[experimental] UB2 (derived from the formation enthalpy): cohesive energy = 430.3 kcal/mol
[experimental] C (graphite, atomisation enthalpy at 300 K, 300 K): cohesive energy = 170 kcal/mol
[experimental] Lu (standard sublimation enthalpy at 298 K, derived from high-temperature vapour data, 298 K): cohesive energy = 94.7 kcal/mol
[experimental] Mo (Im-3m, A2, heat of sublimation at 298 K, 298 K): cohesive energy = 157.3 kcal/mol
[experimental] In (298 K): cohesive energy = 58 kcal/mol
[experimental] Be (hcp): cohesive energy = 75.3 kcal/mol
[experimental] Sc (sublimation enthalpy at 298 K, 298 K): cohesive energy = 93 kcal/mol
[experimental] Cd (heat of sublimation at room temperature, 298 K): cohesive energy = 26.8 kcal/mol